Values from experiment

Task: give the experimental result for GaN (film, wurtzite, GaN grown on AlN, c-plane sapphire substrate, with AlN, GaN's edge is higher).
Answer: size of the valence band offset 0.6 eV